V (for N, 333 to 2108 K) | experimental | activation energy of diffusion 1.5377 eV
SiC (F-43m, polycrystal, 3C, for C, 2123 to 2573 K) | experimental | activation energy of diffusion 8.72 eV
Ge (for Ni) | experimental | activation energy of diffusion 0.91 eV
Fe (α, for Co, 973 to 1173 K) | experimental | activation energy of diffusion 2.3417 eV